Q: What band gap has been measured for C (diamond, natural diamond, 293 K)?
A: 5.54 eV.

Task: give the experimental result for GaN (direct, 298 K).
Answer: band gap 3.34 eV

Q: What band gap has been measured for InAs0.88Sb0.12 (300 K)?
A: 0.26 eV.

Task: give the experimental result for Sr2CdGe2OS6 (tetragonal).
Answer: band gap 3.13 eV